{"formula": "YNbTiO6 (euxenite, synthetic, Pcan setting)", "source": "measured", "unit cell": "a = 5.55 Å, b = 14.61 Å, c = 5.185 Å"}
{"formula": "CdCl2 (R-3m, CdCl2 type)", "source": "measured", "unit cell": "a = 3.846 Å"}
{"formula": "CuYbPbSe3 (orthorhombic)", "source": "measured", "unit cell": "a = 10.399 Å"}
{"formula": "SrGaF5 (P4, BaFeF5 type)", "source": "measured", "unit cell": "a = 14.23 Å, c = 14.54 Å"}
{"formula": "Ti2Fe (E9_2)", "source": "measured", "unit cell": "a = 11.31 Å"}
{"formula": "RbMnCl3 (P63/mmc, hexagonal)", "source": "measured", "unit cell": "a = 7.16 Å, c = 17.83 Å"}
{"formula": "BaFe12O19 (P63/mmc, M-type hexagonal)", "source": "measured", "unit cell": "a = 5.888 Å, c = 23.228 Å"}
{"formula": "Cs11O3Rb (Rb/Cs ratio not determined analytically, 243 K)", "source": "measured", "unit cell": "a = 16.464 Å, b = 13.683 Å, c = 9.092 Å"}
{"formula": "Pb4Fe3O8Cl (P4/mmm, hematophanite)", "source": "measured", "unit cell": "a = 3.91 Å, c = 15.287 Å"}
{"formula": "MnP (B31 type, orthorhombic)", "source": "measured", "unit cell": "a = 5.28 Å, b = 3.172 Å, c = 5.918 Å"}
{"formula": "FeSbO4 (tetragonal)", "source": "measured", "unit cell": "a = 4.632 Å"}
{"formula": "MoB2 (P6/mmm, C32)", "source": "measured", "unit cell": "a = 3.06 Å, c = 3.12 Å"}
{"formula": "CsBa2SnS4Cl (β, tetragonal)", "source": "measured", "unit cell": "a = 8.487 Å, c = 14.335 Å"}
{"formula": "InTe (TlSe type, tetragonal)", "source": "measured", "unit cell": "a = 8.437 Å, c = 7.139 Å"}
{"formula": "Pd2Si (P321, Fe2P type)", "source": "measured", "unit cell": "a = 6.48 Å, c = 3.42 Å"}
{"formula": "La2.3Mg0.7Ni9 (R-3m, PuNi3 type)", "source": "measured", "unit cell": "a = 5.049 Å, c = 24.498 Å"}
{"formula": "Zr5Ge3 (P63/mcm, D8_8 type)", "source": "measured", "unit cell": "a = 7.99 Å"}
{"formula": "MnFe2O3.02 (wustite, reduced sample)", "source": "measured", "unit cell": "a = 4.362 Å"}
{"formula": "NaH2AsO4(H2O)", "source": "measured", "unit cell": "a = 8.452 Å, b = 10.36 Å, c = 5.166 Å"}
{"formula": "CaAl2Si4O12(H2O)2 (wairakite)", "source": "measured", "unit cell": "a = 13.69 Å, b = 13.64 Å, c = 13.56 Å"}
{"formula": "CeAl12O18N (hexagonal)", "source": "measured", "unit cell": "a = 5.566 Å, c = 21.994 Å"}
{"formula": "Fe5C2 (χ (Hägg carbide), monoclinic)", "source": "measured", "unit cell": "a = 11.56 Å, b = 4.573 Å, c = 5.06 Å"}
{"formula": "Fe0.5Pd0.5Sb3 (Im-3, skutterudite)", "source": "measured", "unit cell": "a = 9.205 Å"}
{"formula": "PuC (Fm-3m, NaCl type)", "source": "measured", "unit cell": "a = 4.977 Å"}